Experimental results

When UO2 (fcc cubic) is measured, the unit cell is a = 5.468 Å.

Researchers measured Fe2O3 (P43212, maghemite, tetragonal supercell) and found that its unit cell is a = 8.34 Å, c = 24.996 Å.